Values from experiment

Task: give the experimental result for SiO2 (moganite (lutecite), monoclinic).
Answer: unit cell a = 8.758 Å, b = 4.876 Å, c = 10.715 Å

Q: What unit cell has been measured for Fe4N (perovskite)?
A: a = 3.795 Å.

Task: give the experimental result for Ge (Fd-3m, diamond, 298 K).
Answer: unit cell a = 5.64 Å

Task: give the experimental result for HfO2 (monoclinic).
Answer: unit cell a = 5.11 Å, b = 5.14 Å, c = 5.29 Å

Task: give the experimental result for AlBr3 (AlBr3 type, monoclinic).
Answer: unit cell c = 10.2 Å

Task: give the experimental result for CaTiO3 (orthorhombic perovskite).
Answer: unit cell a = 5.404 Å, b = 5.488 Å, c = 7.663 Å

Q: What unit cell has been measured for CsNdNb2O7 (Dion-Jacobson)?
A: a = 5.472 Å, c = 11.169 Å.

Task: give the experimental result for Bi2.1Sr1.9Ca0.9Cu2O8 (oxygen excess delta unspecified; average cell, incommensurate modulation along b).
Answer: unit cell a = 5.413 Å, b = 5.411 Å, c = 30.91 Å

Q: What unit cell has been measured for CrSbO4 (P42/mnm, rutile type)?
A: a = 4.586 Å, c = 3.048 Å.

Q: What unit cell has been measured for BaNiO3 (powder, hexagonal)?
A: a = 5.635 Å, c = 4.804 Å.

Q: What unit cell has been measured for BiVO4?
A: a = 5.195 Å, b = 11.701 Å, c = 5.098 Å.

Q: What unit cell has been measured for Nb0.3Hf0.7 (cubic, annealed at 1000 C and quenched)?
A: a = 3.44 Å.

Task: give the experimental result for Na2ZnSiO4 (monoclinic cell, Pa setting).
Answer: unit cell a = 8.75 Å, b = 5.48 Å, c = 5.33 Å

Task: give the experimental result for CsVO3 (orthorhombic).
Answer: unit cell b = 12.273 Å

Task: give the experimental result for Cr (annealed).
Answer: unit cell a = 2.885 Å

Task: give the experimental result for CuGdPbSe3 (orthorhombic).
Answer: unit cell a = 10.687 Å, b = 4.086 Å, c = 13.443 Å